Experimental results

- Zr0.2Ta0.2Ti0.2Nb0.2Hf0.2B2 (ceramic, load 1.96 N): microindentation hardness (measured) 22.4 GPa
- VC (cubic face-centered): microindentation hardness (measured) 25.5 GPa
- ZrC (cubic face-centered): microindentation hardness (measured) 29 GPa
- GaP: microindentation hardness (measured) 9.45 GPa
- Cu2CdSnTe4 (monoclinic, 300 K): microindentation hardness (measured) 2.1 GPa
- Al36.1O53.4Zr10.4 (amorphous, film, as-deposited by electron-beam evaporation): microindentation hardness (measured) 8.1 GPa
- TbB12 (load 1 N, 298 K): microindentation hardness (measured) 25.5 GPa
- SiO2 (quartz): microindentation hardness (measured) 11.2 GPa
- Co3B (0.5 N load, 298 K): microindentation hardness (measured) 11.3 GPa
- TaB2: microindentation hardness (measured) 20.58 GPa
- Y3Al5O12 (Ia-3d, garnet, Nd-doped, about 1 at.%): microindentation hardness (measured) 14.5 GPa
- CdSnP2: microindentation hardness (measured) 5 GPa
- SnO2 (P42/mnm, cassiterite, load 0.98 N): microindentation hardness (measured) 14.318 GPa
- NdB6 (load 0.7 N, 298 K): microindentation hardness (measured) 24.9 GPa
- MnB2 (298 K): microindentation hardness (measured) 16.7 GPa
- ZrB: microindentation hardness (measured) 35 GPa